The band gap is 2.27 eV for AgAlTe₂ and 0 eV for ZrAl₂.